Measured properties

composition & method & heat capacity [J/(mol K)] \\
\hline
Ca(OH)2 (298 K) & experiment & 85 \\
Na (298 K) & experiment & 28.5 \\
Se (amorphous, glass, 0.2 wt% Te impurity, 299.1 K) & experiment & 25.64 \\
ZnFe2O4 (298 K) & experiment & 137.33 \\
Ir & experiment & 25.99 \\
BaO (300 K) & experiment & 48.2 \\
Al2O3 (R-3c, sapphire, 300 K) & experiment & 79.5 \\
Te (mean over 0-100 °C, 273 to 373 K) & experiment & 25.5 \\
Sr0.73Ba0.27Nb2O6 & experiment & 150 \\
Au (technically pure, 298 K) & experiment & 25.4 \\
PbCO3 (cerussite, 298 K) & experiment & 87.4 \\
Zr (polycrystal, commercially pure, 99.2% Zr+Hf, up to 4.5 wt% Hf) & experiment & 26 \\
LiCl (273 K) & experiment & 49.87 \\
Si (polycrystal, polysilicon) & experiment & 19.7 \\
Ir (291 to 373 K) & experiment & 25.9 \\
Si0.7Ge0.3 (n-type, 296 K) & experiment & 21.32 \\
Na3VO4 (298 K) & experiment & 172.5 \\
Ru (298.15 K) & experiment & 24.27 \\
V2O3 (R-3c, corundum structure, 300 K) & experiment & 103.9 \\
PbI2 (solidified from melt, 287 to 371 K) & experiment & 82.5 \\
WO2.90 (W10O29, 298 K) & experiment & 72.01 \\
ThO2 (305 K) & experiment & 60.3 \\
MnF2 (P42/mnm, rutile, 298 K) & experiment & 67.94 \\
Sr (298 K) & experiment & 25 \\